- HoH3.06 (hexagonal, hcp Ho sublattice): Curie-Weiss temperature (experimental) -8 K
- Gd3Ni7B2 (P63/mmc): Curie-Weiss temperature (experimental) 46 K
- GdPd2Si (Pnma, Fe3C type): Curie-Weiss temperature (experimental) 14 K
- HoNi2P2: Curie-Weiss temperature (experimental) 1 K
- ZnMn0.5Ga1.5O4 (spinel, quenched in water from 1150 C): Curie-Weiss temperature (experimental) -60 K
- LaCrO3: Curie-Weiss temperature (experimental) -600 K
- Tm (fit 60-300 K): Curie-Weiss temperature (experimental) 20 K
- Na8(AlSiO4)6 (sodalite): Curie-Weiss temperature (experimental) -200 K
- Gd (hexagonal, in the basal plane): Curie-Weiss temperature (experimental) 317 K
- Co0.1Mg0.9Al2O4 (Fd-3m, spinel, quenched from 1100 C): Curie-Weiss temperature (experimental) -1 K
- NpPd3 (P63/mmc, TiNi3 type): Curie-Weiss temperature (experimental) -40 K
- FeTiO3 (R-3, ilmenite): Curie-Weiss temperature (experimental) 23 K